Measured properties

According to lab measurements, Rb (Im-3m, bcc, printed range 20-100 C extends above melting point) has a linear thermal expansion coefficient of 90 10⁻⁶/K.
According to lab measurements, Mg2Si2O6 (P21/c, clinoenstatite, along a*, 293 to 973 K) has a linear thermal expansion coefficient of 8.2 10⁻⁶/K.
In the laboratory, Li0.05Mg2Al4.05Si4.95O18 (hexagonal cordierite (indialite structure), along a, 298 to 1083 K) shows a linear thermal expansion coefficient of 3.52 10⁻⁶/K.
In the laboratory, Al2O3 (R-3c, sapphire) shows a linear thermal expansion coefficient of 6.7 10⁻⁶/K.
According to lab measurements, Cr (100 K) has a linear thermal expansion coefficient of 2.5 10⁻⁶/K.
In the laboratory, Nb (bcc, 298 K) shows a linear thermal expansion coefficient of 7.3 10⁻⁶/K.
According to lab measurements, GaAs (rounded guide value) has a linear thermal expansion coefficient of 5.7 10⁻⁶/K.
According to lab measurements, Cr5Si3 (293 to 443 K) has a linear thermal expansion coefficient of 6 10⁻⁶/K.
In the laboratory, TiO2 (293 to 1273 K) shows a linear thermal expansion coefficient of 8 10⁻⁶/K.
According to lab measurements, Sn has a linear thermal expansion coefficient of 21.1 10⁻⁶/K.
In the laboratory, Ga2O3 (β, above room temperature, relative to room temperature, along [010]) shows a linear thermal expansion coefficient of 3.37 10⁻⁶/K.
In the laboratory, H2O (ice, 253 to 273 K) shows a linear thermal expansion coefficient of 50.4 10⁻⁶/K.
According to lab measurements, Cd (along c, 253 to 293 K) has a linear thermal expansion coefficient of 54.3 10⁻⁶/K.
According to lab measurements, CaCO3 (R-3c, calcite, in the basal plane, 293 to 373 K) has a linear thermal expansion coefficient of -5 10⁻⁶/K.
According to lab measurements, MgAl2O4 (Fd-3m, ceramic, spinel) has a linear thermal expansion coefficient of 6.34 10⁻⁶/K.
In the laboratory, C (Fd-3m, diamond, approximate, 300 K) shows a linear thermal expansion coefficient of 1 10⁻⁶/K.
In the laboratory, InP (300 K) shows a linear thermal expansion coefficient of 4.5 10⁻⁶/K.
According to lab measurements, HfC (cubic, 298 to 1273 K) has a linear thermal expansion coefficient of 6.4 10⁻⁶/K.
In the laboratory, ZrO2 (ceramic, tetragonal, typical value) shows a linear thermal expansion coefficient of 12 10⁻⁶/K.
According to lab measurements, SiC (ceramic, α, pressureless-sintered dense commercial ceramic, 298 to 973 K) has a linear thermal expansion coefficient of 4.2 10⁻⁶/K.
In the laboratory, Cr2AlC (polycrystal, 211 MAX phase) shows a linear thermal expansion coefficient of 13.3 10⁻⁶/K.
In the laboratory, InAs (12 K) shows a linear thermal expansion coefficient of -0.125 10⁻⁶/K.
According to lab measurements, Pt (273 to 1073 K) has a linear thermal expansion coefficient of 11 10⁻⁶/K.
In the laboratory, CaCO3 (R-3c, calcite, in the basal plane, 293 to 573 K) shows a linear thermal expansion coefficient of -3.8 10⁻⁶/K.
In the laboratory, ZrC (298 to 2273 K) shows a linear thermal expansion coefficient of 7.5 10⁻⁶/K.
According to lab measurements, Pu (I4/mmm, δ', mean over phase range, on cooling) has a linear thermal expansion coefficient of -71 10⁻⁶/K.
According to lab measurements, La (along c, 293 K) has a linear thermal expansion coefficient of 15 10⁻⁶/K.
According to lab measurements, Pb0.88Sm0.08Ti0.98Mn0.02O3 (ceramic, perovskite) has a linear thermal expansion coefficient of -5.48 10⁻⁶/K.
In the laboratory, V (body-centered cubic, 296 to 373 K) shows a linear thermal expansion coefficient of 8.3 10⁻⁶/K.
According to lab measurements, TaSi2 (mean up to 950 C, along a) has a linear thermal expansion coefficient of 8.9 10⁻⁶/K.
According to lab measurements, Y2O3 (Ia-3, C-type rare earth, approximate, common value for several rare-earth oxides, 298 to 933 K) has a linear thermal expansion coefficient of 8.1 10⁻⁶/K.
In the laboratory, La0.9Sr0.1Ga0.8Mg0.2O3 (ceramic, perovskite, oxygen-deficient, O3-delta, 300 to 1073 K) shows a linear thermal expansion coefficient of 10.4 10⁻⁶/K.